Values from experiment

## SrI2 (at 435 nm, Eu-doped)
Experimental results
refractive index: 2.05